According to lab measurements, Ba (298 K) has a standard entropy of 62 J/(mol K).

In the laboratory, FeS2 (Pnnm, marcasite, 298 K) shows a standard entropy of 53.9 J/(mol K).

According to lab measurements, WS2 (P63/mmc, C7, 298.15 K) has a standard entropy of 64.9 J/(mol K).

According to lab measurements, Be2SiO4 (R-3, phenakite, 298.15 K) has a standard entropy of 64.4 J/(mol K).

In the laboratory, Ca3SiO5 (298 K) shows a standard entropy of 169 J/(mol K).

In the laboratory, ZrO2 (P21/c, baddeleyite, 298.15 K) shows a standard entropy of 50.36 J/(mol K).

According to lab measurements, CaCO3 (polymorph not named, listed separately from calcite, 298 K) has a standard entropy of 88.7 J/(mol K).

In the laboratory, GeS2 (298.15 K) shows a standard entropy of 87.446 J/(mol K).

In the laboratory, ZnSO4(H2O)7 (orthorhombic) shows a standard entropy of 389 J/(mol K).

In the laboratory, Sb2S3 (Pnma, D5_8 type, 298 K) shows a standard entropy of 182.1 J/(mol K).

In the laboratory, Fe3Al2Si3O12 (almandine, 298 K) shows a standard entropy of 339.7 J/(mol K).

In the laboratory, Pb3O4 (298 K) shows a standard entropy of 211.29 J/(mol K).

According to lab measurements, RbF (Fm-3m, B1, 298.15 K) has a standard entropy of 80.3 J/(mol K).

In the laboratory, CdTe shows a standard entropy of 100.42 J/(mol K).

In the laboratory, Al2O3 (R-3c, corundum, 298 K) shows a standard entropy of 51.4 J/(mol K).

In the laboratory, ZnO (298 K) shows a standard entropy of 43.16 J/(mol K).